Laboratory data

composition & method & density [g/cm³] \\
\hline
Pb2SO5 (monoclinic) & experiment & 7.1 \\
PbO (litharge) & experiment & 9.4 \\
Mn3O4 (native mineral) & experiment & 4.8 \\
Ge & experiment & 5.3 \\
BN (F-43m, zinc blende (c-BN)) & experiment & 3.5 \\
ZnGa2O4 (Fd-3m, spinel) & experiment & 6.2 \\
Cr (Im-3m, bcc, 293 K) & experiment & 7.2 \\
RhSb (X-ray density) & experiment & 10 \\
Sr4OI6 (hexagonal, X-ray density) & experiment & 4.9 \\
NaBO2(H2O)4 (triclinic, specific gravity) & experiment & 1.7 \\
Ag1.5Pb22As33.5S72 (argentobaumhauerite, triclinic, calculated from X-ray cell) & experiment & 5.3 \\
Hg(SCN)2 (monoclinic, 298 K) & experiment & 3.7 \\